Q: What Vickers hardness has been measured for Al0.5714Ti0.3339Cr0.0944N (film, fcc solid solution, arc ion plated film, droplet-free area)?
A: 2680 kgf/mm².

Q: What Vickers hardness has been measured for NaClO3?
A: 123 kgf/mm².

Task: give the experimental result for ZrN (fcc metal lattice, microhardness).
Answer: Vickers hardness 1520 kgf/mm²

Task: give the experimental result for Mo0.9937Ir0.0063 (186 K).
Answer: Vickers hardness 267 kgf/mm²

Task: give the experimental result for Au (Fm-3m, fcc, annealed).
Answer: Vickers hardness 22 kgf/mm²

Q: What Vickers hardness has been measured for Fe0.78Ni0.19Co0.03Sb1.71As0.26Te0.03 (seinäjokite)?
A: 332 kgf/mm².

Task: give the experimental result for VN (fcc δ, microhardness, approximate).
Answer: Vickers hardness 1520 kgf/mm²

Task: give the experimental result for Ni0.75W0.25 (amorphous, film, electrodeposited, annealed 673 K for 24 h, still amorphous).
Answer: Vickers hardness 1100 kgf/mm²